formula	linear thermal expansion coefficient (experimental) [10⁻⁶/K]
Cr2AlC (211 MAX phase, along c)	12
AlN (approximate design value)	5.7
Pd3Yb (700 K)	14
Lu2W3O12 (intrinsic (lattice) value, mean over axes)	-6.8